formula & method & thermal conductivity [W/(m K)] \\
\hline
SiC & experiment & 87.9 \\
S (rhombic, 293.15 K) & experiment & 0.267 \\
Al2O3 (R-3c, α (corundum), 373 K) & experiment & 28.9 \\
Lu (polycrystal, 173.2 K) & experiment & 18 \\
C (Fd-3m, diamond) & experiment & 1200 \\
CuBr & experiment & 1.25 \\
UN (fcc, 1273 K) & experiment & 24.5 \\
PbTe (film, n-type thin film) & experiment & 2.5 \\
Zn (polycrystal, 99.993% Zn, cast) & experiment & 113 \\
U (highest-purity specimen, 500 K) & experiment & 32 \\
SiO2 (low quartz, in the basal plane, 298 K) & experiment & 6.2 \\
Ge0.3Si0.7 (1.5e+20 carriers per cm³, n-type, P-doped, 1173 K) & experiment & 4.3 \\
Al2O3 (R-3c, α (corundum), 293 K) & experiment & 43.1 \\
MgO (Fm-3m, rocksalt, 600 K) & experiment & 25 \\
Sn (I41/amd, β, along c, 298 K) & experiment & 52 \\
TiC (fcc, 293 K) & experiment & 24.3 \\
ZnSe (polycrystal, 327 K) & experiment & 13 \\
C (graphite, pyrolytic, in the basal plane, 298 K) & experiment & 420 \\
Mg2Si (Fm-3m, antifluorite, lattice part) & experiment & 7.9 \\
PuO2 (1033 K) & experiment & 2.72 \\
Al2O3 (R-3c, ceramic, α (corundum), 99.5% alumina, 3.87 g/cm3, 673 K) & experiment & 12.1 \\
Mg (hexagonal, 298 K) & experiment & 156 \\
BN (cubic, 300 K) & experiment & 748 \\
SiC (ceramic, indicative value, 298 K) & experiment & 100 \\